Experimental results

LiCu2O2 (incommensurate spiral ground state) | experimental | magnetic order antiferromagnetic
La1.2Sr1.5Ca0.3Mn1.99Cu0.01O7 (I4/mmm, ceramic, Sr3Ti2O7 type, 3D order below about 45 K) | experimental | magnetic order ferromagnetic
Fe2P (hexagonal) | experimental | magnetic order ferromagnetic
CoPS3 (C2/m, zigzag-chain spin arrangement) | experimental | magnetic order antiferromagnetic